Values from experiment

Y2O3 (ceramic, cubic, doped with 0.1 m% ThO2, 25 g load, within grains, density 4.94 g/cm3) by measurement -> Knoop hardness 505 kgf/mm²